[measured] LiNH2 (290.65 K): density = 1.178 g/cm³
[measured] PuRu (Pm-3m, CsCl type): density = 14.87 g/cm³
[measured] Be3Al2Si6O18 (beryl, natural gem, 298 K): density = 2.7 g/cm³
[measured] K3Fe(CN)6 (P21/c, monoclinic): density = 1.85 g/cm³
[measured] KO2: density = 2.1 g/cm³
[measured] GaSe (hexagonal, 300 K): density = 5.03 g/cm³
[measured] MnO(OH) (manganite, average for natural mineral samples): density = 4.32 g/cm³
[measured] MgCO3 (magnesite, synthetic): density = 3.04 g/cm³
[measured] LiAlSi2O6 (spodumene): density = 3.155 g/cm³
[measured] Ga2O3: density = 5.9 g/cm³
[measured] Pb (99.73+% purity): density = 11.36 g/cm³
[measured] Cu2Pb5(SO4)3(CO3)(OH)6 (caledonite): density = 5.76 g/cm³
[measured] NbCoSb (F-43m, polycrystal, half-Heusler, from lattice constant, hot pressed at 1100 C): density = 8.866 g/cm³
[measured] CoF3 (hexagonal): density = 3.88 g/cm³
[measured] SiO2 (cristobalite, 298 K): density = 2.334 g/cm³
[measured] Fe (commercial-purity iron): density = 7.87 g/cm³
[measured] U0.8Pu0.2N: density = 14.32 g/cm³
[measured] Al(OH)3 (gibbsite (α), triclinic): density = 2.42 g/cm³
[measured] SrYb2S4 (Pnma, CaFe2O4 type): density = 5.76 g/cm³
[measured] CoSi2 (cubic, 298 K): density = 4.9 g/cm³
[measured] Ag2S: density = 7.36 g/cm³
[measured] Ag2Al (P63/mmc, Mg type (hP2)): density = 8.12 g/cm³
[measured] Na2CrO4 (Cmcm, orthorhombic): density = 2.71 g/cm³
[measured] Y2Pb3Sn3S12 (orthorhombic, calculated from X-ray cell): density = 5.6622 g/cm³